Ga₄SnS₇
Energy gap: 3.1 eV

PbSnS₂
Energy gap: 1.05 eV

CuAgZnSnS₄
Energy gap: 1.4 eV

Zn₂In₂S₅
Energy gap: 2.62 eV